composition & method & vacancy migration energy [kcal/mol] \\
\hline
W (monovacancy) & experiment & 41 \\
CsCl (for Cs) & experiment & 13.8 \\
LiI (cation vacancy, for Li) & experiment & 8.8 \\
AgBr (for Ag) & experiment & 8.3 \\
LiF (for Li) & experiment & 16.1 \\
NaBr (for Na) & experiment & 18 \\
Al2O3 (anion vacancy, for O) & experiment & 58 \\